Values from experiment

TbNi2B2C (for Tb, along c, 20 to 300 K) | measured | effective paramagnetic moment 9.9 μB
Mn0.00343Cu0.99657 (slow-cooled solid solution, for Mn) | measured | effective paramagnetic moment 4.9 μB
ZrCo2Zn20 (Fd-3m, for Co) | measured | effective paramagnetic moment 1.1 μB
Ce0.05Co4Sb12 (filled skutterudite, for Ce) | measured | effective paramagnetic moment 2.6 μB
EuO (from Curie constant, for Eu) | measured | effective paramagnetic moment 7.9 μB
HoBa2Cu3O7 (orthorhombic YBa2Cu3O7 type, as prepared, oxygen content 7-y, for Ho) | measured | effective paramagnetic moment 10 μB
NdAgSi (P6/mmm, AlB2 type, for Nd) | measured | effective paramagnetic moment 3.6 μB
HgCo(NCS)4 (for Co, 300 K) | measured | effective paramagnetic moment 4.3 μB
CoCl2(NH3)2 (α, for Co) | measured | effective paramagnetic moment 5.5 μB
Yb2Pd3Ge5 (Ibam, polycrystal, U2Co3Si5 type, at 3 T, nearly divalent Yb, possible Yb3+ impurity contribution, for Yb) | measured | effective paramagnetic moment 0.81 μB
La1.85Sr0.15Cu0.925Zn0.075O4 (oxygen content 4-y, for Cu) | measured | effective paramagnetic moment 0.16 μB
TbNiGe2 (Cmcm, CeNiSi2 type, for Tb) | measured | effective paramagnetic moment 11 μB
Fe (α, Curie-Weiss fit 1100-1180 K, for Fe) | measured | effective paramagnetic moment 3.1 μB
CsCuCl3 (for Cu, 90 K) | measured | effective paramagnetic moment 1.9 μB
UBeGe (P63/mmc, ZrBeSi type, for U) | measured | effective paramagnetic moment 3.1 μB
NaVS2 (R-3m, α-NaFeO2 type, for V, 293 K) | measured | effective paramagnetic moment 2.1 μB